Values from experiment

Experiments find that VO (288 to 298 K) has a density of 5.8 g/cm³.
Experiment gives Ag2SO4(NH3)4 (P-421c, 293 K) a density of 2.8 g/cm³.
Experiment gives K2SO4 (293 to 298 K) a density of 2.7 g/cm³.
Experiments find that ZnPb10(SO4)6(SiO4)2(OH)2 (raygrantite, triclinic, calculated from X-ray cell) has a density of 6.4 g/cm³.
Experiment gives YbGeSe3 (triclinic, experimental density) a density of 4 g/cm³.
Experiments find that ZnS (P63mc, wurtzite, mineral, given as specific gravity) has a density of 4.1 g/cm³.
Experiments find that P4S3 (orthorhombic, 290 K) has a density of 2 g/cm³.
Experiment gives Cu0.682Al0.281Ni0.037 (bcc austenite β, 298 K) a density of 7.1 g/cm³.